LaCO3F (P-62c, bastnäsite, third-order Birch-Murnaghan fit, 298 K) was studied experimentally, and its pressure derivative of the bulk modulus equals 5.58.

As measured, W (Im-3m, bcc, fit to room-temperature isotherm, 300 K) is found to have a pressure derivative of the bulk modulus of 4.05.